For CuGaSe2, the band gap is approximately 1.68 eV. The band gap of CuAlGaO4 is approximately 1.87 eV.